Experimental results

## GaAs (zincblende)
Experimental results
band gap: 1.4 eV

## BaPbTe2O6 (orthorhombic)
Experimental results
band gap: 3.6 eV

## PbS (bulk crystal)
Experimental results
band gap: 0.4 eV

## (HfO2)0.215(Al2O3)0.785 (film, XPS)
Experimental results
band gap: 6.7 eV

## InAs (0 K value from Varshni fit, 0 K)
Experimental results
band gap: 0.4 eV

## GaN (P63mc, wurtzite, direct, 300 K)
Experimental results
band gap: 3.4 eV

## SbI3
Experimental results
band gap: 2.3 eV

## PbSe (Fm-3m, NaCl type, 77 K)
Experimental results
band gap: 0.2 eV